Ga0.5In0.5P (film, grown at 600 C, ordering differs) by measurement -> band gap 1.89 eV
ZnGeP2 (I-42d, chalcopyrite, pseudodirect) by measurement -> band gap 1.99 eV